- PbSe (1e+19 carriers per cm³, p-type, for Pb, 673 to 1073 K): diffusion prefactor D0 (measured) 4.4e-07 cm²/s
- Fe0.8959Mn0.1041 (polycrystal, for Fe, 1263 to 1573 K): diffusion prefactor D0 (measured) 0.35 cm²/s
- Mo (lattice self-diffusion, for Mo): diffusion prefactor D0 (measured) 0.13 cm²/s
- Nb (intrinsic diffusion coefficient, for Zr): diffusion prefactor D0 (measured) 2.2 cm²/s
- Nb (bcc, for Nb, 1354 to 2690 K): diffusion prefactor D0 (measured) 0.52 cm²/s
- GaAs (for Sn, 1173 to 1373 K): diffusion prefactor D0 (measured) 0.05 cm²/s
- PbO (polycrystal, β, in air, for Pb, 473 to 733 K): diffusion prefactor D0 (measured) 1.6e-11 cm²/s
- Ca3Al2(SiO4)3 (Ia-3d, grossular, for O, 673 to 1073 K): diffusion prefactor D0 (measured) 1.3e-12 cm²/s
- Fe (γ, chemical diffusion, 0.4 wt% C, for C, 1273 to 1473 K): diffusion prefactor D0 (measured) 0.07 cm²/s
- Mo (interdiffusion, for Nb, 2073 to 2438 K): diffusion prefactor D0 (measured) 1000 cm²/s
- Nb (polycrystal, for Fe, 1663 to 2373 K): diffusion prefactor D0 (measured) 1.5 cm²/s
- Nb0.2Ti0.8 (interdiffusion, from smoothed plot against composition, for Nb, 1273 to 1863 K): diffusion prefactor D0 (measured) 0.0038 cm²/s
- Th (for H, 573 to 1173 K): diffusion prefactor D0 (measured) 0.0029 cm²/s
- Ni (for Ag, 1473 to 1673 K): diffusion prefactor D0 (measured) 8.9 cm²/s
- Fe3Al (Im-3m, A2, approximate composition, for Fe): diffusion prefactor D0 (measured) 0.32 cm²/s
- Si (interstitial solute, for Fe): diffusion prefactor D0 (measured) 0.0062 cm²/s
- ThN (chemical diffusion, composition average, for N, 2173 to 2673 K): diffusion prefactor D0 (measured) 254 cm²/s
- NaCl (for Na, 873 to 999 K): diffusion prefactor D0 (measured) 33 cm²/s
- CdS (for Cd, 1073 to 1273 K): diffusion prefactor D0 (measured) 3.4 cm²/s
- Cu (for Ag, 1043 to 1343 K): diffusion prefactor D0 (measured) 0.57 cm²/s
- Zr (Im-3m, polycrystal, β, for Mo, 1628 to 1833 K): diffusion prefactor D0 (measured) 1.3 cm²/s
- InAs (for Cd): diffusion prefactor D0 (measured) 0.00043 cm²/s
- Ti (dilute, for Nb, 1673 to 1923 K): diffusion prefactor D0 (measured) 0.78 cm²/s
- CaAl2Si2O8 (anorthite, An96 composition, for O): diffusion prefactor D0 (measured) 1.4e-07 cm²/s